MgO (listed as magnesia) was studied experimentally, and its density equals 3.585 g/cm³. As measured, MgFe4(SO4)6(OH)2(H2O)20 (P-1, magnesiocopiapite) is found to have a density of 2.05 g/cm³. As measured, Rb2ZnSn2S6 (monoclinic, calculated from X-ray cell) is found to have a density of 3.569 g/cm³. Zn3As2 (tetragonal) was studied experimentally, and its density equals 5.58 g/cm³. As measured, In11Sn5.5S22 (monoclinic, a = 1563.6 pm cell) is found to have a density of 4.99 g/cm³. As measured, ThSi (Pnma) is found to have a density of 9.03 g/cm³. LiI (Fm-3m, NaCl structure) was studied experimentally, and its density equals 4.115 g/cm³. Pu (theoretical (full) density) was studied experimentally, and its density equals 19.9 g/cm³.